Experimental results

When Cr3C2 (Pnma, at 546 nm, tongbaite) is measured, the reflectance is 55 %.
Researchers measured AgFe2S3 (at 546 nm, argentopyrite, R2, maximum reflectance direction, in air) and found that its reflectance is 34.3 %.
When Ni (at 248 nm, from measured n and k) is measured, the reflectance is 45 %.
Researchers measured Fe3O4 (magnetite, approximate, visible light) and found that its reflectance is 21 %.
When NaNO3 (at 22000 nm, along c) is measured, the reflectance is 1.7 %.
Researchers measured C (at 2000 nm, graphite) and found that its reflectance is 35 %.
When FeO(OH) (Cmc21, at 546 nm, lepidocrocite, γ, minimum over polarisation) is measured, the reflectance is 10.9 %.
Researchers measured PbCO3 (Pnma, at 546 nm, cerussite, minimum with orientation, in air, least principal value) and found that its reflectance is 8.3 %.
Researchers measured FeS (at 589 nm, mackinawite, minimum of bireflectance, natural mineral) and found that its reflectance is 22 %.
Researchers measured TiN0.2C0.8 (at 600 nm) and found that its reflectance is 41.5 %.
Researchers measured AgCl (at 63000 nm, residual-ray band) and found that its reflectance is 38.8 %.
When Ag (at 4000 nm) is measured, the reflectance is 98 %.